Values from experiment

composition	melting point (measured) [°C]
Pt3Sn (incongruent)	1365
In3SbTe2	553.5
Be3Al2(SiO3)6 (emerald (beryl))	1410
CoI2	495
NaBO2(H2O)4 (incongruent)	49
CrAl4 (incongruent)	1030
KBH4 (approximate)	585
U6Co (incongruent, peritectic)	830
CoSb2 (incongruent)	897
XeFSb3F16 (incongruent, approximate)	44
Cs2O3	400
AlCl3 (above its sublimation point, under pressure)	192.4
ZnGeP2 (I-42d, chalcopyrite)	1025
Cd (P63/mmc, hcp)	321
Cu	1090
Be4B (incongruent)	1140
U (approximate value)	1133
CaMgSi2O6	1395
TiCl2	1027
LiAlO2	1700
Ag2ClNO3	160
Lu3Al5O12 (Ia-3d, garnet)	2010
WC	2755
AsI3	146